Reported measurements

| compound | unit cell, experimental |
|---|---|
| B12S (contains up to 2% C) | a = 5.8 Å, c = 11.9 Å |
| CoSe (P63/mmc, NiAs type) | a = 3.59 Å, c = 5.27 Å |
| AgTi (P4/mmm, CuAu I type (L1_0)) | a = 4.1 Å, c = 4.08 Å |
| CaCe2S4 (I-43d, Th3P4 type) | a = 8.62 Å |
| BaBiO3 (powder, perovskite, pseudo-cubic cell parameter of monoclinic crystal) | a = 4.35 Å |
| K2CaFe(NO2)6 (J2_1 or related type) | a = 10.21 Å |
| CuCr2O4 (spinel, face-centred spinel cell) | a = 8.53 Å |
| La0.83Ba1.66Cu3O7 (La-123 structure) | a = 3.92 Å, c = 11.75 Å |
| Sr2Nb2O7 (orthorhombic) | a = 3.97 Å, b = 26.86 Å, c = 5.72 Å |
| Ca3InP3 (orthorhombic) | a = 12.02 Å, b = 4.14 Å, c = 13.46 Å |
| Pr0.1Eu0.9Ba2Cu3O7 | a = 3.86 Å, b = 3.88 Å, c = 11.76 Å |
| S (fibrous, monoclinic) | b = 9.3 Å |